- Zn0.4Fe2.6O4 (Fd-3m, spinel, octahedral B site, from magnetic pattern, thermally prepared, for Fe): quadrupole splitting (measured) 0.14 mm/s
- Na2MgFeF7 (powder, for Fe, 4 K): quadrupole splitting (measured) 0.49 mm/s
- FeTe2 (Pnnm, marcasite, for Fe): quadrupole splitting (measured) 0.502 mm/s
- FeOCl (polycrystal, for Fe, 300 K): quadrupole splitting (measured) 0.954 mm/s
- SnS (for Sn, 295 K): quadrupole splitting (measured) 0.86 mm/s
- FeOOH (γ, for Fe, 298 K): quadrupole splitting (measured) 0.53 mm/s
- Sn3F8 (Sn(IV) site, for Sn): quadrupole splitting (measured) 0.51 mm/s
- Fe7S8 (monoclinic pyrrhotite, six-peak spectrum 1, for Fe, 77 K): quadrupole splitting (measured) 0.36 mm/s
- FeI2 (high-spin, for Fe, 77 K): quadrupole splitting (measured) 0.82 mm/s
- CaZrTi1.2Fe0.4Nb0.4O7 (C2/c, zirconolite-2M, six-coordinate Fe site, for Fe): quadrupole splitting (measured) 0.74 mm/s
- K2Ru(CN)5(NO)(H2O)2 (half e2qQ of the excited state, for Ru, 4.2 K): quadrupole splitting (measured) 0.39 mm/s
- Y3Fe5O12 (garnet, octahedral Fe3+ site, half e2qQ, 55 kG field along [111], for Fe): quadrupole splitting (measured) 0.46 mm/s